Values from experiment

| composition | extinction coefficient, experimental |
|---|---|
| PbS (at 86.1 nm) | 0.606 |